composition, source, optical gap [eV]
"SbSeI (film, optical absorption)", experimental, 1.68
"Al2O3 (film, α, film converted from γ by laser heating to 1500 K, VUV transmission cutoff, 298 K)", experimental, 8.8
Zn0.12Cd0.88Se (approximate one-photon absorption edge), experimental, 1.92
"CdEr2S4 (Fd-3m, spinel, approximate, optical absorption)", experimental, 1.8
ZnO (bulk), experimental, 3.37
La2SrFe1.8Cr0.2O7 (sol-gel (Pechini) prepared), experimental, 1.66
"ZnO (film, hexagonal, heavily Al-doped, edge shifted by donors, spectroscopic ellipsometry)", experimental, 3.65
"ZnSe (F-43m, zincblende)", experimental, 2.58
"BaTiO3 (film, polycrystalline sputtered, grain size 35 nm)", experimental, 3.53
"NbO2F (ReO3 type, diffuse reflectance)", experimental, 3.1
"Zn3In2S6 (hexagonal, 300 K)", experimental, 2.77
AgInGeSe4 (298 K), experimental, 1.58
"Li2CdGeS4 (Pmn21, diffuse-reflectance spectroscopy)", experimental, 3.1
"WS2 (monolayer, direct, monolayer, absorption coefficient squared extrapolation)", experimental, 1.98
Sb2S3 (approximate value), experimental, 1.7
ZnS, experimental, 3.7
La2SnSe5, experimental, 1.65
"Ge19Te76In5 (film, transmission, 298 K)", experimental, 0.73
"ZrO2 (film, mixed orthorhombic and monoclinic, as-deposited, sputtered, 75 nm thick, optical transmittance)", experimental, 5.82
"PbSe (approximate; linear fit extrapolated to 0 K, optical absorption, 0 K)", experimental, 0.14
"CdO (film, cubic, undoped film, from optical transmittance)", experimental, 2.45
"SnS (film, direct, Sn:S = 0.91:1, sulfurised sputtered Sn)", experimental, 1.35
"SbSeBr (E perpendicular to c, in the basal plane)", experimental, 1.92
"Fe2O3 (R-3c, film, hematite, nanorod array film on FTO, annealed at 500 C, exponent 0.5 (indirect) Tauc fit, Tauc plot)", experimental, 2.03